In the laboratory, Mn3O4 (I41/amd, hausmannite, specific gravity of mineral) shows a density of 4.84 g/cm³.
According to lab measurements, CaCO3 (Pnma, aragonite) has a density of 2.944 g/cm³.